Reported measurements

Measurements on BaO (293 K) yield an elastic constant C11 of 126 GPa.
By experiment, one obtains for (Fe0.52Ca0.01Mn0.46)3Al2Si3O12 (garnet) an elastic constant C11 of 306 GPa.
Measurements on Al68.7Pd21.7Mn9.6 (quasicrystal) yield an elastic constant C11 of 215 GPa.
Measurements on ZnO (hexagonal) yield an elastic constant C11 of 194 GPa.
By experiment, one obtains for Pb an elastic constant C11 of 48 GPa.
By experiment, one obtains for TlCl an elastic constant C11 of 40 GPa.
Measurements on SrO (140 K) yield an elastic constant C11 of 178 GPa.
By experiment, one obtains for NiS (paramagnetic metal phase, above the first-order transition) an elastic constant C11 of 200 GPa.